Laboratory data

compound	activation energy of diffusion (experimental) [eV]
Zr (β, for Zn, 1273 to 1453 K)	1.9
Si (intrinsic doping, inert ambient, for B, 1373 to 1523 K)	3.6
SiO2 (amorphous, film, B2O3 vapor source, Ar ambient, for B)	3.4
Si (interstitial, for O)	2.5
SiO2 (amorphous, network oxygen diffusion, for O)	3.1
NiO (for Ni, 1463 to 1673 K)	2.1
Fe (α (bcc), ferromagnetic, for Fe)	3
ZnTe (self-diffusion, Te-saturated, for Te, 1023 to 1243 K)	3.8
Ni (approximate value, for Ni)	2.8
Si (low impurity concentration, for Sb, along [111])	4
ZrO2 (oxygen pressure 0.4 atm, for O, 1073 to 1273 K)	2.4
CdTe (for Se, 973 to 1273 K)	1.4
Ge (bulk diffusion, for Te, 1023 to 1173 K)	2.4
GaSb (self-diffusion, for Ga)	3.1
Mg (He-implanted thin foil, low He concentration, for He)	0.57
Mo (bcc, mean of literature values, for C)	1.4
Ge (for O)	2.1
Ge (for Cu, 873 to 1023 K)	1
Si0.75Ge0.25 (for Ge, 1143 to 1498 K)	4.7
SiC (P63mc, film, 4H, effective diffusion coefficient, Al-doped above 1e20 cm-3, CVD epilayers, for Al, 1973 to 2273 K)	4.8
Fe (dilute, paramagnetic range below 911 C, for C, 1033 to 1184 K)	0.96
Si (for Al, 1273 to 1563 K)	3.4
MoSi2 (reactive diffusion, layer grown on Mo, for Si, 1473 to 1623 K)	2.5
Si (interstitial impurity, for O)	2.5
Si (isolated interstitial oxygen, for O)	2.5
Mg1.8Fe0.2SiO4 (olivine, along IW oxygen buffer, for Cr, along a)	3.6
AgBr (for Ag, 523 to 618 K)	0.97
Si (for Co)	0.37
Na (bcc, for Na)	0.45
Fe (Im-3m, α, bcc, interstitial impurity, for C)	0.83
Ti (He-implanted thin foil, low He concentration, for He)	0.92
Fe (dilute, paramagnetic range below 911 C, for Ni, 1033 to 1184 K)	2.5